Reported measurements

[measured] Na (78.2 K): resistivity = 0.76 μΩ cm
[measured] Sc (ideal, residual resistivity subtracted, 150 K): resistivity = 20.7 μΩ cm
[measured] Be (hcp, 293 K): resistivity = 4.2 μΩ cm
[measured] CoSi2 (Fm-3m, CaF2 type, residual resistivity is 16% of this value, 273 K): resistivity = 13.9 μΩ cm
[measured] Fe0.8786Si0.1214 (6.5 wt% Si silicon steel): resistivity = 82 μΩ cm
[measured] Pb (ideal pure strain-free limit, residual resistivity subtracted, 273 K): resistivity = 19.28 μΩ cm
[measured] TiB2 (1273 K): resistivity = 60 μΩ cm
[measured] WSi2 (film, co-sputtered, on n+ polysilicon, 300 K): resistivity = 70 μΩ cm
[measured] Be (near room temperature, 298 K): resistivity = 4 μΩ cm
[measured] Re (hcp, 1773 K): resistivity = 93 μΩ cm
[measured] K (293 K): resistivity = 7.69 μΩ cm
[measured] Au (273 K): resistivity = 2.088 μΩ cm